Measured properties

Ni2PSn (Ni2PSn type) by measurement -> unit cell b = 3.59 Å
Ti4O7 (intermediate triclinic, 140 K) by measurement -> unit cell a = 5.59 Å, b = 7.13 Å, c = 12.48 Å
Dy2O2Bi (I4/mmm, ThCr2Si2 type) by measurement -> unit cell a = 3.88 Å, c = 13.23 Å
WO3 (γ, monoclinic, distorted ReO3 type, 298 K) by measurement -> unit cell a = 7.31 Å, b = 7.54 Å, c = 7.69 Å
TbSb (Fm-3m, NaCl type) by measurement -> unit cell a = 6.18 Å
NaAl11O17 (P63/mmc, β-alumina, composition Na2O·(8-11)Al2O3) by measurement -> unit cell a = 5.59 Å, c = 22.53 Å
NaAl11O17 (P63/mmc, β-alumina) by measurement -> unit cell a = 5.58 Å, c = 22.45 Å
Co (α, hcp, 298 K) by measurement -> unit cell a = 2.5 Å, c = 4.06 Å
Rh2O3 (III, orthorhombic Pbca, 298 K) by measurement -> unit cell a = 5.15 Å, b = 5.44 Å, c = 14.69 Å
Mn2SnS4 (orthorhombic) by measurement -> unit cell a = 7.41 Å
S (α (yellow), orthorhombic A17, 298 K) by measurement -> unit cell a = 10.44 Å, b = 12.84 Å, c = 24.37 Å
PbBi2Nb2O9 (Aurivillius perovskite, orthorhombic) by measurement -> unit cell a = 5.5 Å, b = 5.5 Å, c = 25.55 Å